Band gap
- Pb₄SCl₆: 2.5 eV
- Cu₂S (chalcocite): 1.2 eV